W (in vacuum) by measurement -> work function 4.6 eV
K (polycrystal) by measurement -> work function 2.39 eV
La2O3 (thermionic) by measurement -> work function 2.8 eV
U (metal of questionable purity) by measurement -> work function 3.63 eV
B2O3 (α, hexagonal) by measurement -> work function 4.7 eV
Ge (thermal work function) by measurement -> work function 4.56 eV
As (film, deposited at 77 K, annealed) by measurement -> work function 4.79 eV
Ag (value at 0 K) by measurement -> work function 4.5 eV
Cu (approximate, surface-state dependent) by measurement -> work function 4.84 eV
YB12 by measurement -> work function 4.6 eV
Al ((100) face) by measurement -> work function 4.3 eV
Sn (β-Sn (white), thermal work function) by measurement -> work function 4.11 eV
PtSi by measurement -> work function 4.97 eV
Ni ((100) face) by measurement -> work function 4.89 eV
GaAs by measurement -> work function 4.67 eV
VO2 by measurement -> work function 4.81 eV